{"formula": "Fe2SiO4 (fayalite)", "source": "experimental", "density [g/cm³]": 4.3}
{"formula": "Si3N4 (α)", "source": "experimental", "density [g/cm³]": 3.18}
{"formula": "Ni2SiO4 (Fd-3m, γ (spinel), 296 K)", "source": "experimental", "density [g/cm³]": 5.348}
{"formula": "FeAsO4(H2O)2 (scorodite, natural mineral, typical average)", "source": "experimental", "density [g/cm³]": 3.27}